Laboratory data

By experiment, one obtains for BN ((001) face, cubic, along [100]) a Knoop hardness of 43 GPa.
By experiment, one obtains for C (Fd-3m, diamond, type Ia, dynamic loading, approximate, 298 K) a Knoop hardness of 75 GPa.
Measurements on BaTiO3 (poled, long indent axis parallel to poling direction, load 0.25-1 N) yield a Knoop hardness of 4.3 GPa.
By experiment, one obtains for SiC (P63mc, wurtzite) a Knoop hardness of 24 GPa.
Measurements on Al2O3 yield a Knoop hardness of 21 GPa.
Measurements on B4C (ceramic) yield a Knoop hardness of 31 GPa.
Measurements on C (Fd-3m, (001) face, diamond, Australian diamond, along [110]) yield a Knoop hardness of 86 GPa.
By experiment, one obtains for ZrC (Fm-3m, NaCl structure, minimum over indenter orientations and crystal faces) a Knoop hardness of 20 GPa.
By experiment, one obtains for C (Fd-3m, diamond) a Knoop hardness of 78 GPa.
Measurements on Al6Si2O13 (ceramic, mullite, 600 g load, coarsest grain size, annealed) yield a Knoop hardness of 9.8 GPa.
By experiment, one obtains for TiN (cubic) a Knoop hardness of 17 GPa.
Measurements on TiO2 (P42/mnm, rutile) yield a Knoop hardness of 10 GPa.
Measurements on BN (P63mc, wurtzite (w-BN)) yield a Knoop hardness of 34 GPa.
Measurements on SiC (approximate, 1.96 N load) yield a Knoop hardness of 25 GPa.
Measurements on SiC (ceramic, 100 g load, mixed 4H/6H, powder with 0.22 wt% O) yield a Knoop hardness of 30 GPa.
By experiment, one obtains for HfO2 a Knoop hardness of 9.9 GPa.
By experiment, one obtains for Be2C (Fm-3m, CaF2 type) a Knoop hardness of 24 GPa.
By experiment, one obtains for Mo2C (hexagonal, maximum over indenter orientations and crystal faces) a Knoop hardness of 16 GPa.
Measurements on BN (F-43m, (001) face, zincblende, load 4.9 N, along [100], 298 K) yield a Knoop hardness of 43 GPa.
By experiment, one obtains for LaB6 ((100) face, load 3923 mN, along [010]) a Knoop hardness of 17 GPa.
Measurements on SiC (ceramic, hot-pressed, 137.3 N load, single indentation with more severe cracking) yield a Knoop hardness of 17 GPa.
Measurements on Al2O3 (ceramic, cutting tool ceramic) yield a Knoop hardness of 16 GPa.